By experiment, one obtains for C (Fd-3m, diamond, isotopically enriched 12C, 298 K) a thermal conductivity of 3000 W/(m K). Measurements on Bi2Te3 (doped thermoelectric material) yield a thermal conductivity of 2 W/(m K). By experiment, one obtains for Cu0.7Zn0.3 (199.8 K) a thermal conductivity of 93.5 W/(m K). By experiment, one obtains for TiO2 (P42/mnm, ceramic, rutile, 1400 K) a thermal conductivity of 3.3 W/(m K). By experiment, one obtains for S (amorphous, 300 K) a thermal conductivity of 0.21 W/(m K). Measurements on In1.99Sn0.01O3 (polycrystal, 1000 K) yield a thermal conductivity of 4 W/(m K). By experiment, one obtains for SiC (1e+17 carriers per cm³, n-type, N-doped, 194 K) a thermal conductivity of 1000 W/(m K). By experiment, one obtains for Eu0.2Yb0.2Ca0.6Mg2Bi2 (P-3m1, CaAl2Si2 type, p-type, total, 300 K) a thermal conductivity of 1.5 W/(m K). By experiment, one obtains for Ni (200 K) a thermal conductivity of 106 W/(m K). Measurements on Si3N4 (ceramic, β, hot-pressed without additives, over 98% dense, 800 K) yield a thermal conductivity of 22 W/(m K). By experiment, one obtains for Ir (highest-purity specimen, 500 K) a thermal conductivity of 140 W/(m K). By experiment, one obtains for Pb (373 K) a thermal conductivity of 34 W/(m K).